Reported measurements

Experiment gives PbO (at 589 nm, litharge, greatest principal value) a refractive index of 2.665.
Experiment gives ZnAs2O4 (P21/c, at 589 nm, leiteite, least principal value) a refractive index of 1.87.
Experiments find that Hf (at 443 nm, in the basal plane) has a refractive index of 2.31.
Experiment gives KH2AsO4 (I-42d, at 589 nm, tetragonal, in the basal plane) a refractive index of 1.5674.
Experiments find that Ca3Fe2(SiO4)3 (at 589 nm, andradite) has a refractive index of 1.887.
Experiments find that Rb0.2K0.8AlSi3O8 (at 589 nm, feldspar, mean index) has a refractive index of 1.521.
Experiments find that CaMg0.8Fe0.2SiO4 (at 589 nm, monticellite, greatest principal value) has a refractive index of 1.674.
Experiment gives Al2O3 (at 589 nm, corundum, white sapphire, greatest principal value) a refractive index of 1.768.
Experiment gives NaNO2 (Imm2, at 589 nm, β, greatest principal value) a refractive index of 1.65.
Experiments find that ZrSiO4 (at 589 nm, zircon, natural, 1.4 wt% HfO2, along c) has a refractive index of 1.98.
Experiment gives Si (at 630 nm, 300 K) a refractive index of 3.872.
Experiments find that NaCa3(UO2)(CO3)3SO4F(H2O)4 (at 589 nm, in the basal plane) has a refractive index of 1.581.
Experiments find that CuFe4(SO4)6(OH)2(H2O)20 (P-1, at 589 nm, cuprocopiapite, greatest principal value) has a refractive index of 1.62.
Experiments find that SrSO4 (at 589 nm, celestite, single listed index) has a refractive index of 1.62.
Experiment gives NaCl (at 5300 nm) a refractive index of 1.517.
Experiments find that Mg3V6O13 (at 589 nm, least principal value) has a refractive index of 1.99.